For Li2PbSiS4, the band gap is around 2.51 eV. Another example is NdSF, with a band gap of 2.6 eV.